Values from experiment

- HBO2 (γ, cubic): melting point (lab-measured) 236 °C
- UN: melting point (lab-measured) 2805 °C
- Al (face-centered cubic): melting point (lab-measured) 660.24 °C
- LiNbO3: melting point (lab-measured) 1260 °C
- CsF: melting point (lab-measured) 704.8 °C
- CaSO4 (monoclinic): melting point (lab-measured) 1450 °C
- ZnFe2O4 (Fd-3m, spinel): melting point (lab-measured) 1590 °C
- LiI: melting point (lab-measured) 460 °C